formula, source, Knoop hardness [kgf/mm²]
"MoSi2 (ceramic, 100 g load, 298 K)", experimental, 1260
KBr (200 g load), experimental, 5.9
"InAs (F-43m, zincblende, 300 K)", experimental, 374
"TiSi2 (Fddd, C54, 100 g load)", experimental, 618